Experimental results

Researchers measured Al2O3 (ceramic, 298 to 423 K) and found that its linear thermal expansion coefficient is 6.5 10⁻⁶/K.